When K2Cr2O7 (III, to IV, 373 K) is measured, the transition pressure is 48 kbar.
Researchers measured BN (graphite-like, to diamond-like form, mainly wurtzite, onset under shock, approximate) and found that its transition pressure is 120 kbar.
When SrMnO3 (4H, to 6H, at 850-1300 C, 1123 to 1573 K) is measured, the transition pressure is 50 kbar.
When ZnO (to NaCl (B1) structure) is measured, the transition pressure is 100 kbar.
When SnTe (Fm-3m, NaCl type, to orthorhombic SnS type) is measured, the transition pressure is 18 kbar.
When La (P63/mmc, dhcp, to fcc, approximate, 298 K) is measured, the transition pressure is 25 kbar.
When InSb (F-43m, zincblende, to body-centred orthorhombic, on increasing pressure) is measured, the transition pressure is 23 kbar.
When Si (to metallic phase, increasing pressure) is measured, the transition pressure is 125 kbar.